Measurements on CdS (P63mc, hexagonal, 298 K) yield an elastic constant C44 of 14.87 GPa.

By experiment, one obtains for ZnS (F-43m, zincblende, 300 K) an elastic constant C44 of 46.1 GPa.